Table 9. Bandgap of some solids
Material	Eg (eV)
BaSn(PO4)2	3.65
Pd5P2	0
trilithium phosphate	8.0
Cs2SnP2Se6	2.06